Cu (99.95% purity) by measurement -> Poisson's ratio 0.35
Gd3Ga5O12 (Nd-doped) by measurement -> Poisson's ratio 0.28
K (Im-3m, bcc, from stiffness constants, along [100]) by measurement -> Poisson's ratio 0.44
Pb by measurement -> Poisson's ratio 0.431